{"formula": "Cu (whisker)", "source": "experimental", "density [g/cm³]": 9}
{"formula": "FeAsS (P-1, arsenopyrite, 298 K)", "source": "experimental", "density [g/cm³]": 6.162}
{"formula": "Ca0.9Sm0.1TiO3 (Pnma, ceramic, orthorhombic perovskite, X-ray density, 298 K)", "source": "experimental", "density [g/cm³]": 4.367}
{"formula": "CdSe (F-43m, sphalerite)", "source": "experimental", "density [g/cm³]": 5.674}
{"formula": "TlClO4 (Pnma, orthorhombic (H2 type))", "source": "experimental", "density [g/cm³]": 4.89}
{"formula": "Fe5(PO4)3(OH)5 (Cmcm, rockbridgeite, calculated from X-ray cell)", "source": "experimental", "density [g/cm³]": 3.6}
{"formula": "FeS (given as specific gravity)", "source": "experimental", "density [g/cm³]": 4.84}
{"formula": "AgInS2 (laforetite, given as specific gravity)", "source": "experimental", "density [g/cm³]": 4.92}
{"formula": "Sr6BP5O20 (powder, tetragonal)", "source": "experimental", "density [g/cm³]": 3.691}
{"formula": "CdY4S7 (monoclinic, directly measured density)", "source": "experimental", "density [g/cm³]": 4.15}
{"formula": "PbMg0.3Nb0.6Ti0.1O3 (ceramic)", "source": "experimental", "density [g/cm³]": 7.6}
{"formula": "UO3 (γ)", "source": "experimental", "density [g/cm³]": 8.01}
{"formula": "Ca2Al2O5(H2O)8 (hexagonal)", "source": "experimental", "density [g/cm³]": 1.95}
{"formula": "Ag3SbS3 (pyrargyrite, natural mineral, specific gravity)", "source": "experimental", "density [g/cm³]": 5.85}
{"formula": "Sn (cubic form)", "source": "experimental", "density [g/cm³]": 5.765}
{"formula": "Zn (P63/mmc, hcp, 300 K)", "source": "experimental", "density [g/cm³]": 7.126}
{"formula": "PbSO4 (Pnma, anglesite)", "source": "experimental", "density [g/cm³]": 6.2}
{"formula": "Cs2PoCl6 (cubic)", "source": "experimental", "density [g/cm³]": 3.82}
{"formula": "Na4SnBe2Si6O16(OH)4 (soerensenite, specific gravity of mineral)", "source": "experimental", "density [g/cm³]": 2.9}
{"formula": "Sr (298 K)", "source": "experimental", "density [g/cm³]": 2.55}
{"formula": "BaNa2Al4Si4O16 (banalsite, 298 K)", "source": "experimental", "density [g/cm³]": 3.092}
{"formula": "Cr3Ge (cubic, theoretical)", "source": "experimental", "density [g/cm³]": 7.68}
{"formula": "Bi12GeO20", "source": "experimental", "density [g/cm³]": 9.239}
{"formula": "Cu2O (Cu2O type, X-ray density, 293 K)", "source": "experimental", "density [g/cm³]": 6.1}
{"formula": "CaMg(CO3)2 (dolomite, specific gravity)", "source": "experimental", "density [g/cm³]": 2.9}
{"formula": "Cu6Hg3As4S12 (aktashite)", "source": "experimental", "density [g/cm³]": 5.5}
{"formula": "SiC (P63mc, moissanite, hexagonal, Z = 6)", "source": "experimental", "density [g/cm³]": 3.218}
{"formula": "YbCl2 (Pbca, SrI2 type, 298 K)", "source": "experimental", "density [g/cm³]": 5.303}
{"formula": "Ca2Mg5Si8O22(OH)2 (tremolite, natural gem material, Lelatema, Tanzania)", "source": "experimental", "density [g/cm³]": 3.01}
{"formula": "MgSO4(H2O)5 (P-1, pentahydrite)", "source": "experimental", "density [g/cm³]": 1.93}
{"formula": "TiSi (Pnma, orthorhombic)", "source": "experimental", "density [g/cm³]": 4.24}
{"formula": "Mn(SO3F)2 (powder, 296 K)", "source": "experimental", "density [g/cm³]": 2.64}